Reported measurements

According to lab measurements, CeZn (Pm-3m, CsCl type, for Ce) has an effective paramagnetic moment of 2.48 μB.

In the laboratory, PrIr4B4 (P42/n, NdCo4B4 type, for Pr) shows an effective paramagnetic moment of 3.7 μB.

In the laboratory, Er (fit above 40 K, for Er) shows an effective paramagnetic moment of 9.5 μB.

In the laboratory, Mn5Si3 (P63/mcm, D8_8, for Mn) shows an effective paramagnetic moment of 3.1 μB.

In the laboratory, YbBa2Cu3O7 (orthorhombic 1-2-3, for Yb) shows an effective paramagnetic moment of 4.5 μB.

In the laboratory, VOCl (for V, 293 K) shows an effective paramagnetic moment of 2.22 μB.

According to lab measurements, Mn(SO3F)2 (powder, for Mn) has an effective paramagnetic moment of 5.84 μB.

In the laboratory, La0.55Th0.45 (polycrystal, fcc, dilute Ce impurities in this host, host susceptibility subtracted, Curie-Weiss fit, for Ce) shows an effective paramagnetic moment of 2.48 μB.